Measured properties

| formula | electron affinity [eV], measured |
|---|---|
| C (diamond, oxygen-terminated surface) | 1.9 |
| C (Fd-3m, diamond, 300 K) | 0.3 |
| InAs (approximate value) | 4.9 |
| GaP (cubic) | 3.8 |